Experimental results

When Ni2P (P-62m, Fe2P type, 298 K) is measured, the formation enthalpy is -39.3 kcal/mol.
When Yb2O3 (298 K) is measured, the formation enthalpy is -433.7 kcal/mol.
When AgNO2 is measured, the formation enthalpy is -11.3 kcal/mol.
When LiCl is measured, the formation enthalpy is -94 kcal/mol.
When Cu(N3)2 (azide, 298 K) is measured, the formation enthalpy is 143 kcal/mol.
When NaCN (I, cubic, 298 K) is measured, the formation enthalpy is -20.91 kcal/mol.
When SrS (298 K) is measured, the formation enthalpy is -113.1 kcal/mol.
Researchers measured TaSi2 (P6222, C40, 298 K) and found that its formation enthalpy is -27.7 kcal/mol.
When RbF (298 K) is measured, the formation enthalpy is -132.8 kcal/mol.
Researchers measured SrO and found that its formation enthalpy is -138.64 kcal/mol.
Researchers measured K3Cr2Cl9 and found that its formation enthalpy is -568 kcal/mol.
When MoBr4 (298 K) is measured, the formation enthalpy is -76.8 kcal/mol.
When LaCl3(H2O)7 (298 K) is measured, the formation enthalpy is -759.27 kcal/mol.
When ZrC (Fm-3m, NaCl type) is measured, the formation enthalpy is -48 kcal/mol.
When Mn4N (298 K) is measured, the formation enthalpy is -30 kcal/mol.